compound, source, refractive index
"Mg(B3O5)2 (at 589 nm, middle principal value)", measured, 1.5
"FeO(OH) (at 671 nm, goethite, least principal value)", measured, 2.2
"MnCO3 (R-3c, at 589 nm, rhodochrosite, natural crystal, about 91 mol% MnCO3 with Fe, Mg, Ca, in the basal plane)", measured, 1.8
"NaH2AsO4(H2O) (at 671 nm, orthorhombic, greatest principal value)", measured, 1.6
"PbCr2(OH)4(CO3)2(H2O) (at 589 nm, greatest principal value)", measured, 1.8
"Al2O3 (R-3c, at 706.5 nm, ruby, ruby, 0.05 wt% Cr, along c, 295 K)", measured, 1.8
"CsTm(SO4)2(H2O)4 (P21/c, at 435 nm, least principal value)", measured, 1.5
"La2(SO4)3(H2O)9 (at 589 nm, in the basal plane, 298 K)", measured, 1.6
"ZnS (at 589.3 nm, uniaxial (hexagonal) form, in the basal plane)", measured, 2.4
"SiO2 (amorphous, at 440 nm, fused silica)", measured, 1.5
"LiAlSiO4 (at 589 nm, hexagonal scalenohedral, along c)", measured, 1.6
"AgF (Fm-3m, film, rock-salt, high-frequency)", measured, 1.7
"Al (film, at 4000 nm)", measured, 6
"BaSO4 (at 589 nm, orthorhombic, least principal value, 298 K)", measured, 1.6
"KBe2BO3F2 (R32, at 589.3 nm, along c)", measured, 1.4
"NiSO4(H2O)6 (at 589 nm, tetragonal, along c)", measured, 1.5
"FeAsO4(H2O)2 (at 589 nm, scorodite, least principal value)", measured, 1.8
"NaAgS2O3(H2O) (at 589 nm, greatest principal value)", measured, 1.7
"HfO2 (film, crystalline sol-gel coating)", measured, 2
"KDy(SO4)2(H2O) (P21/c, at 591 nm, least principal value, 298 K)", measured, 1.6
"Mg2Al4Si5O18 (at 589 nm, cordierite, least principal value)", measured, 1.5
"MgFe2O4 (Fd-3m, at 589 nm, spinel)", measured, 2.3
KCaF3 (at 589 nm), measured, 1.4
"NaGaGe3O8 (at 589 nm, feldspar, least principal value)", measured, 1.6
"NaBa3Si2B7O16(OH)4 (at 589 nm, garrelsite, monoclinic)", measured, 1.6
"K2Pt(NO2)2Cl4 (isomer with NO2 trans to Cl, greatest principal value)", measured, 1.8
"Al2O3 (at 690 nm, ruby, Cr-doped (ruby))", measured, 1.8
Si (at 500 nm), measured, 4.1
"SiO2 (amorphous, at 2325.4 nm, synthetic fused silica, 293 K)", measured, 1.4
"BN (zincblende, 300 K)", measured, 2.1
"CaAl2Si2O8 (at 589 nm, anorthite, middle principal value)", measured, 1.6
CdF2 (at 580 nm), measured, 1.6